- KHoS2 (R-3m, α-NaFeO2 type): unit cell (measured) c = 21.8 Å
- Ba(Sr0.5Os0.5)O3 (tetragonal perovskite): unit cell (measured) a = 8.43 Å, c = 8.72 Å
- WC (P-6m2): unit cell (measured) a = 2.903 Å, c = 2.837 Å
- SiO2 (nonasil (NON), porosil framework, may contain organic template): unit cell (measured) a = 22.2 Å, b = 15.1 Å, c = 13.6 Å
- (NH4)2SO4 (low-temperature ferroelectric, P21cn setting, 219.5 K): unit cell (measured) a = 5.956 Å, b = 10.569 Å, c = 7.83 Å
- Cu2ZnSnS4 (tetragonal): unit cell (measured) c = 10.846 Å
- Bi0.75Nd0.25FeO3 (polycrystal, orthorhombic orthoferrite, 298 K): unit cell (measured) a = 5.43 Å, b = 5.57 Å, c = 7.9 Å
- NH4Cl (Pm-3m, CsCl type, below 457 K): unit cell (measured) a = 3.87 Å
- CaSiO3 (pseudowollastonite, 298 K): unit cell (measured) a = 6.9 Å, b = 11.78 Å, c = 19.65 Å
- Th (Im-3m, β, bcc, high-temperature phase, stable 1400-1750 C): unit cell (measured) a = 4.11 Å
- PH3 (cubic, 103 K): unit cell (measured) a = 6.32 Å
- GaP (temperature approximate, 873 K): unit cell (measured) a = 5.474 Å
- Cu3PS4 (enargite type): unit cell (measured) a = 7.29 Å
- Cr3C2 (orthorhombic (D5_10)): unit cell (measured) a = 2.82 Å, b = 5.53 Å, c = 11.47 Å
- TaS2 (β, hexagonal): unit cell (measured) a = 3.35 Å
- Bi4Ti2.02Cr0.98O12 (ceramic, layered perovskite, oxygen-deficient, O12-delta; limit of solid solution): unit cell (measured) a = 5.461 Å, b = 5.445 Å
- BaRuO3 (R-3m, 9R): unit cell (measured) a = 5.747 Å, c = 21.602 Å
- Na15Sn4 (I-43d, D8_6): unit cell (measured) a = 13.14 Å
- Na15MgTi4(Si2O7)2(PO4)4O3F3 (sobolevite): unit cell (measured) a = 7.078 Å, b = 5.411 Å, c = 40.618 Å
- Sm6WO12 (tetragonal): unit cell (measured) a = 5.412 Å, c = 5.405 Å
- Ge5As2Te8 (trigonal): unit cell (measured) c = 27.56 Å
- TaC (fcc, 298 K): unit cell (measured) a = 4.441 Å
- Hg2.9SbF6 (I41/amd): unit cell (measured) a = 7.655 Å, c = 12.558 Å
- CaZn(HPO3)2(H2O)2: unit cell (measured) a = 7.131 Å, b = 7.766 Å, c = 14.479 Å
- Na31Pb8 (face-centred cubic): unit cell (measured) a = 13.3 Å
- In0.5Li1.5Mo6Se6 (M2Mo6X6 type, hexagonal): unit cell (measured) a = 8.57 Å, c = 4.49 Å
- Th0.0172U0.9828Be13: unit cell (measured) a = 10.258 Å
- Cs (bcc): unit cell (measured) a = 6.141 Å
- CaCu3Ti4O12 (Im-3): unit cell (measured) a = 7.382 Å
- Ru(NH3)5N2(BF4)2 (cubic): unit cell (measured) a = 11.166 Å
- Fe (Im-3m, α, bcc, 861 K): unit cell (measured) a = 2.889 Å
- Rb2O (Fm-3m, fluorite or antifluorite type): unit cell (measured) a = 6.754 Å